Reported measurements

Measurements on Si2N2O (sinoite, 298.15 K) yield a formation enthalpy of -887.5 kJ/mol.

Measurements on MnCO3 (rhodochrosite, 298.15 K) yield a formation enthalpy of -894.1 kJ/mol.